Measured properties

PbZr0.53Ti0.47O3 (film, perovskite, 0.5 um sol-gel film annealed at 600 C, 298 K) was studied experimentally, and its static permittivity equals 425.
As measured, KH2AsO4 (along a) is found to have a static permittivity of 52.
As measured, ZnO (P63mc, wurtzite, along c) is found to have a static permittivity of 8.49.
BaTiO3 (tetragonal perovskite, along c) was studied experimentally, and its static permittivity equals 168.
As measured, SiO2 (quartz, at 30 MHz, along c) is found to have a static permittivity of 4.34.
As measured, Bi1.5Zn0.5Ti1.5Nb0.5O7 (Fd-3m, ceramic, cubic pyrochlore) is found to have a static permittivity of 210.
As measured, Ba(Co0.5W0.5)O3 (ceramic, microwave frequency) is found to have a static permittivity of 19.
CaSnO3 (ceramic, perovskite, at 1 MHz, 293 K) was studied experimentally, and its static permittivity equals 14.
KTiOAsO4 (orthorhombic, eps33, unclamped, along c) was studied experimentally, and its static permittivity equals 18.
Ca2B6O11(H2O)5 (colemanite, tensor component 11, at 1 kHz, 293 K) was studied experimentally, and its static permittivity equals 20.
DyW0.5Ti1.5O6 (ceramic, microwave frequency) was studied experimentally, and its static permittivity equals 35.6.
As measured, ZrSiO4 (I41/amd, zircon, at 75 cm wavelength (about 400 MHz), in the basal plane) is found to have a static permittivity of 12.8.
As measured, KIO3 (at 100 kHz, 293 K) is found to have a static permittivity of 10.
As measured, Ba(Eu0.5Nb0.5)O3 (ceramic, microwave frequency) is found to have a static permittivity of 40.
WSe2 (along c) was studied experimentally, and its static permittivity equals 9.
As measured, Rb2MnCl4 (I4/mmm, K2NiF4 type, in the basal plane, 300 K) is found to have a static permittivity of 7.3.